Reported measurements

| compound | density [g/cm³], lab-measured |
|---|---|
| MnBe(PO4)(OH) (väyrynenite) | 3.22 |
| Si (α, 298 K) | 2.33 |
| PtI4 (298 K) | 6.06 |
| ThSi1.67 | 7.96 |
| Na3Li3Al2F12 (Ia-3d, cryolithionite, measured specific gravity) | 2.77 |
| Sm6Ge2.5S14 (hexagonal, X-ray density) | 5.12 |
| Rh (average of listed range, 298 K) | 12.44 |
| ZnTe (zincblende, 300 K) | 5.6 |
| CrB2 (P6/mmm, AlB2 type, X-ray density) | 5.16 |
| Sc2Si2O7 (C2/m, Ce-doped) | 3.3 |
| P (white, from specific gravity, 293 K) | 1.82 |
| TaC (298 K) | 14.57 |
| CuO (C2/c, 298 K) | 6.569 |
| Nb0.372Ti0.628 (bulk Nb-46.5 wt% Ti alloy) | 6.097 |
| CdLa2O2Se2 (tetragonal, calculated from X-ray cell) | 6.256 |
| Na4AlBeSi4O12Cl (tugtupite) | 2.4 |
| Cu2O (Pn-3m, cuprite, from specific gravity of mineral) | 6.1 |
| Ca10(OH)2(SiO4)3(SO4)3 (apatite, calculated from unit cell) | 3.08 |
| Mn2SiO3(OH)2(H2O) (Pca21, nchwaningite, calculated from X-ray cell) | 3.202 |
| Cu1.99Ag0.01Cd0.77Zn0.14Fe0.10SnS4 (I-42m, cernyite, calculated from X-ray cell, natural mineral) | 4.776 |
| Fe3.2Ge2 (P63/mmc, β) | 7.85 |
| Ba(ClO4)2 (hexagonal, 298 K) | 3.681 |
| CaB6O10(H2O)5 (gowerite) | 2 |
| ThGe2 (Cmcm, ZrSi2 type) | 8.64 |
| Cu3AsS4 (luzonite) | 4.38 |
| NbC | 7.788 |
| Sc7As3 (I4/mcm, tetragonal, X-ray density) | 4.31 |
| RhSb | 10.27 |
| SN (polymeric (SN)x) | 2.19 |
| MnSeO4(H2O)2 (Pbca) | 2.949 |
| Fe (bcc) | 7.92 |
| Al (hard-drawn, 293 K) | 2.7 |